Measured properties

## Nb (at 4762 nm)
Measured results
extinction coefficient: 18

## Au (at 589 nm, 300 K)
Measured results
extinction coefficient: 2.84

## SiO2 (amorphous, at 60 nm, fused silica)
Measured results
extinction coefficient: 0.497

## Sn (at 546.1 nm, bulk solid)
Measured results
extinction coefficient: 4.2

## InP (at 399 nm, 300 K)
Measured results
extinction coefficient: 1.439

## Cu (film, at 200 nm, evaporated)
Measured results
extinction coefficient: 1.51

## Si (at 564 nm)
Measured results
extinction coefficient: 0.032

## NaCl (film, at 59000 nm)
Measured results
extinction coefficient: 6.72

## Ga (film, at 580 nm, thin solid film)
Measured results
extinction coefficient: 2.6436

## W (at 4762 nm)
Measured results
extinction coefficient: 17.6

## Ag (film, at 617 nm)
Measured results
extinction coefficient: 4.152

## Ge (at 476.8 nm)
Measured results
extinction coefficient: 2.309

## Cr (at 10000 nm, 300 K)
Measured results
extinction coefficient: 27.7

## VSi2 (P6222, at 590.4 nm, C40, in the basal plane)
Measured results
extinction coefficient: 2.822

## Si (amorphous, at 365 nm)
Measured results
extinction coefficient: 2.66

## InP (at 746.9 nm, 300 K)
Measured results
extinction coefficient: 0.28779